Reported measurements

formula, source, cohesive energy [kcal/mol]
"Be (sublimation energy, 0 K)", measured, 78
"Kr (solid, heat of atomization at melting point)", measured, 2.6
"Zr (P63/mmc, hcp, atomization enthalpy at 298 K, 298 K)", measured, 146
"Hg (solid, heat of atomization of solid at melting point)", measured, 15
"Nb (sublimation enthalpy at 298 K, 298 K)", measured, 178
Ag (energy of vaporization), measured, 67
BaCl2 (298 K), measured, 312
Dy, measured, 69